Laboratory data

[measured] ErAl1.70Ni0.30 (4.2 K): saturation moment per atom = 2.15 μB